The valence and conduction bands of SrMg₃SiN₄ are separated by 3.9 eV. SrZnSiSe₄ possesses a bandgap of about 1.93 eV.